Laboratory data

U3Si2 (P4/mbm, β, D5a, U3Si2 type) | lab-measured | Vickers hardness 796 kgf/mm²
TiC (Fm-3m, NaCl type, microhardness, 50 g load) | lab-measured | Vickers hardness 3200 kgf/mm²
K2Si2O5 (amorphous, glass, 6000 g load) | lab-measured | Vickers hardness 336 kgf/mm²
FeSe2 (Pnnm, ferroselite, average, 25 g load) | lab-measured | Vickers hardness 897 kgf/mm²
Ti5Si3 | lab-measured | Vickers hardness 970 kgf/mm²
ZnS (F-43m, sphalerite, 100 g load, polished with gamma-alumina on lead lap) | lab-measured | Vickers hardness 191 kgf/mm²
FeS2 (Pa-3, pyrite) | lab-measured | Vickers hardness 1150 kgf/mm²
Cr3C2 | lab-measured | Vickers hardness 2107 kgf/mm²
In (tetragonal) | lab-measured | Vickers hardness 0.9 kgf/mm²
Ni (annealed, 99.6% purity) | lab-measured | Vickers hardness 100 kgf/mm²
SiC (ceramic, HV1, mean value, hot-pressed) | lab-measured | Vickers hardness 3500 kgf/mm²
FeZn13 (monoclinic, HV0.05, bottom of layer in hot-dip galvanized coating) | lab-measured | Vickers hardness 231 kgf/mm²
InSb (F-43m, zinc blende) | lab-measured | Vickers hardness 240 kgf/mm²
SiC (ceramic, hot-pressed, 3.15-3.17 g/cm3) | lab-measured | Vickers hardness 3000 kgf/mm²
Y2O3 | lab-measured | Vickers hardness 700 kgf/mm²
Ti0.9557In0.0443 (P63/mmc, polycrystal, alpha, 10 wt% In, acicular martensitic microstructure) | lab-measured | Vickers hardness 522.4 kgf/mm²
Si3N4 (P63, (001) face, β, HV 0.3) | lab-measured | Vickers hardness 1642 kgf/mm²
Cr (as-cast, approximate) | lab-measured | Vickers hardness 120 kgf/mm²
WC (maximum value, parallel to <0001>, along c, 298 K) | lab-measured | Vickers hardness 2100 kgf/mm²
C (Fd-3m, diamond, rounded value) | lab-measured | Vickers hardness 10000 kgf/mm²
ZrN (film, fcc) | lab-measured | Vickers hardness 1900 kgf/mm²
ThSi2 | lab-measured | Vickers hardness 1120 kgf/mm²
CrN (film) | lab-measured | Vickers hardness 2100 kgf/mm²
NiTeSe (P-3m1, kitkaite, 100 g load) | lab-measured | Vickers hardness 137 kgf/mm²